Values from experiment

Task: give the experimental result for Gd (P63/mmc, hcp).
Answer: transverse speed of sound 1680 m/s

Q: What transverse speed of sound has been measured for Zn4Si2O7(OH)2(H2O) (hemimorphite, single observed shear mode, near a-b plane; along = direction cosines, along [-0.462,-0.886,0.031], 298 K)?
A: 2541 m/s.

Task: give the experimental result for W (Im-3m, bcc).
Answer: transverse speed of sound 2870 m/s

Q: What transverse speed of sound has been measured for Cu (annealed, shear waves)?
A: 2325 m/s.

Task: give the experimental result for Rh (Fm-3m, fcc).
Answer: transverse speed of sound 3470 m/s

Q: What transverse speed of sound has been measured for Mg (293 K)?
A: 3163 m/s.

Task: give the experimental result for GaAs (polarised along [1-10], along [110]).
Answer: transverse speed of sound 2478 m/s

Task: give the experimental result for GaAs (polarised in (111) plane, along [111]).
Answer: transverse speed of sound 2798 m/s

Q: What transverse speed of sound has been measured for Ti2SC (211 MAX phase)?
A: 5248 m/s.

Task: give the experimental result for Al (polarised in (111) plane, along [111]).
Answer: transverse speed of sound 3039 m/s

Task: give the experimental result for Ba8Ga16Ge30 (clathrate).
Answer: transverse speed of sound 2795 m/s

Q: What transverse speed of sound has been measured for Al70.4Pd21.2Mn8.4 (icosahedral quasicrystal)?
A: 3550 m/s.